Values from experiment

As measured, NdMnO3 (A-type order of Mn sublattice) is found to have a Néel temperature of 82 K.
Mn3Rh (atomically ordered) was studied experimentally, and its Néel temperature equals 853 K.
As measured, TbBe13 is found to have a Néel temperature of 14 K.
As measured, V4O7 is found to have a Néel temperature of 34 K.
FeF3 (weak ferromagnet, ordering temperature printed as T_C) was studied experimentally, and its Néel temperature equals 365 K.
As measured, Ni2MnAl (B2/L21) is found to have a Néel temperature of 300 K.
As measured, CsNiF3 is found to have a Néel temperature of 2.6 K.
KCoF3 (cubic perovskite) was studied experimentally, and its Néel temperature equals 125 K.
As measured, PbCrO3 (cubic perovskite-related) is found to have a Néel temperature of 240 K.
GdAlO3 (orthorhombic) was studied experimentally, and its Néel temperature equals 3.9 K.
VCl2 (P-3m1, CdI2 type) was studied experimentally, and its Néel temperature equals 36 K.
CeB6 (Pm-3m, CaB6 type, quadrupolar ordering at 3.2 K above it) was studied experimentally, and its Néel temperature equals 2.3 K.
CsMnF3 was studied experimentally, and its Néel temperature equals 52 K.
As measured, GdBa2Cu3O6.5 (Gd spin ordering; insulating sample) is found to have a Néel temperature of 2.2 K.
CoF2 was studied experimentally, and its Néel temperature equals 39 K.
LuFeO3 was studied experimentally, and its Néel temperature equals 630 K.
As measured, FeBr2 is found to have a Néel temperature of 14 K.
Ni0.208Co0.792Cl2(H2O)6 was studied experimentally, and its Néel temperature equals 2.6 K.
As measured, EuCr3(BO3)4 (approximate) is found to have a Néel temperature of 9 K.
As measured, Tb3Ga5O12 (Ia-3d, garnet) is found to have a Néel temperature of 0.25 K.
As measured, CeMgZn2 (Fm-3m, polycrystal, Heusler-type cubic, upper of two antiferromagnetic transitions, at 0.1 T) is found to have a Néel temperature of 5.4 K.
GdIH0.73 was studied experimentally, and its Néel temperature equals 33 K.
FePt3 (Pm-3m, Cu3Au type) was studied experimentally, and its Néel temperature equals 170 K.
As measured, Er (polycrystal) is found to have a Néel temperature of 86 K.